Laboratory data

In the laboratory, CdS (at 633 nm, hexagonal 6mm, rc = r33 - (no/ne)^3 r13, unclamped) shows a Pockels coefficient of 4.8 pm/V.
In the laboratory, LiTaO3 (effective rc = r33-(n1/n3)^3 r13, clamped) shows a Pockels coefficient of 28 pm/V.
According to lab measurements, KNbO3 (orthorhombic, r23) has a Pockels coefficient of 7.1 pm/V.
In the laboratory, CdTe (at 1060 nm, r41) shows a Pockels coefficient of 5.5 pm/V.
In the laboratory, Ba0.25Sr0.75Nb2O6 (at 633 nm, r51, low frequency, unclamped) shows a Pockels coefficient of 42 pm/V.
According to lab measurements, LiNbO3 (r22, unclamped) has a Pockels coefficient of 6.8 pm/V.
In the laboratory, ZnS (at 633 nm, hexagonal 6mm, r33, clamped (high frequency)) shows a Pockels coefficient of 1.8 pm/V.
In the laboratory, KH2PO4 (at 546.1 nm, r63, 293 K) shows a Pockels coefficient of 10.5 pm/V.
According to lab measurements, NaClO3 (at 589 nm, cubic (23), r41) has a Pockels coefficient of 0.4 pm/V.
In the laboratory, ZnTe (F-43m, at 690 nm, zincblende, r41, unclamped) shows a Pockels coefficient of 3.97 pm/V.
According to lab measurements, GaAs (at 10600 nm, r41, unclamped, 50 Hz to 5 kHz) has a Pockels coefficient of 1.6 pm/V.
According to lab measurements, KNbO3 (at 633 nm, orthorhombic mm2, r42, unclamped) has a Pockels coefficient of 380 pm/V.
According to lab measurements, CdS (at 589 nm, r51) has a Pockels coefficient of 3.7 pm/V.
According to lab measurements, GaAs (at 1300 nm, r41) has a Pockels coefficient of 1.43 pm/V.
In the laboratory, ZnSe (at 633 nm, r41, clamped (high frequency)) shows a Pockels coefficient of 2 pm/V.
According to lab measurements, NH4H2PO4 (at 546 nm, r63, clamped, magnitude only) has a Pockels coefficient of 5.5 pm/V.
In the laboratory, LiNbO3 (at 630 nm, r33, 298 K) shows a Pockels coefficient of 30.9 pm/V.
According to lab measurements, K3Li2Nb5O15 (at 632.8 nm, tungsten bronze, r33; Nb-rich crystal, 53.5 mol% Nb2O5) has a Pockels coefficient of 66 pm/V.
According to lab measurements, NH4H2AsO4 (r63, unclamped) has a Pockels coefficient of 9.2 pm/V.
According to lab measurements, Sr0.75Ba0.25Nb2O6 (at 515 nm, r33) has a Pockels coefficient of 1340 pm/V.
In the laboratory, LiNbO3 (r33, unclamped) shows a Pockels coefficient of 31 pm/V.
In the laboratory, CdS (at 10600 nm, hexagonal (6mm), r33) shows a Pockels coefficient of 2.75 pm/V.
In the laboratory, KH2AsO4 (tetragonal, r41) shows a Pockels coefficient of 12.5 pm/V.
In the laboratory, KH2PO4 (at 630 nm, r63, unclamped) shows a Pockels coefficient of 10.5 pm/V.